Measured properties

In the laboratory, Ge (donor, rounded value given jointly for P, As and Sb, for As) shows a defect level below the conduction band of 0.01 eV.